Values from experiment

| formula | core-level binding energy [eV], experimental |
|---|---|
| Sb2O3 (3d5/2, for Sb) | 530.1 |
| La0.6Sr0.4CoO3 (O 1s, unreduced oxide, lattice oxygen, for O) | 529.7 |
| K2Pd(CN)6 (1s, for N) | 400.9 |
| S (S8, S 2p, referenced to C 1s = 285.0 eV, for S) | 164.3 |
| Ni(OH)2 (film, 1s, OH- signal, passive film on Ni, for O) | 531.6 |
| Ho (3p3/2, for Ho) | 1741 |
| Mg0.23Zn0.77O (P63mc, film, wurtzite, 1s, for O) | 530 |
| WO3 (amorphous, film, 4f5/2, W6+ state, CVD film deposited at 400 C, for W) | 38.15 |
| ZnO (O 1s, referenced to adventitious C 1s at 284.6 eV, for O) | 530.3 |
| Na2TeO4 (3s, for Te) | 1011 |
| Sr0.86Ce0.14FeO3 (powder, perovskite, Fe 2p3/2, component assigned to Fe(IV), oxygen-deficient (3-delta), for Fe) | 713.1 |
| Pb (5p1/2, for Pb) | 105 |
| Bi2O3 (O 1s, for O) | 529.8 |
| Sc2(SO4)3 (2p3/2, for Sc) | 405.1 |
| CuO (film, 2p3/2, fitted component of mixed surface layer on Cu, C 1s at 284.8 eV, for Cu) | 934.2 |
| Si3N4 (2p, for Si) | 101.9 |
| Ba0.9La0.1Mn0.7Cu0.3O3 (Mn 2p3/2, deconvoluted Mn(III) component, nominal composition, for Mn) | 641.3 |
| Hf0.37Ti0.75O2 (film, 2p1/2, PEALD film with C and Cl residue, for Ti, 298 K) | 464.23 |
| HfO2 (film, monoclinic, 1s, for O) | 530.9 |
| Te (4d, for Te) | 40 |
| Lu2O3 (4d5/2, for Lu) | 196.5 |
| Ge (3d3/2, for Ge) | 29.9 |
| Au (4d5/2, median of many spectrometers, for Au) | 335.2 |
| LiF (film, 1s, component of mixed surface layer on Li, LiPF6 electrolyte, for F) | 685.3 |
| Ti (M1, for Ti) | 59 |
| CdS (film, Cd 3d5/2, relative to valence band maximum, for Cd) | 403.48 |
| Li2S (film, 2p, component of mixed surface layer on Li, LiAsF6 electrolyte, for S) | 160.2 |
| ZnO (zincite, Zn 2p3/2, for Zn) | 1021.8 |
| Si3N4 (2p3/2, for Si) | 101.9 |
| Au (4f7/2, substrate under thin organic film, for Au) | 83.83 |
| Ba7Nb3.8Mo1.2O20.1 (P-3m1, 7H polytype, 3d5/2, hydrated sample, for Nb, 298 K) | 207.7 |
| Nb (4p, for Nb) | 34 |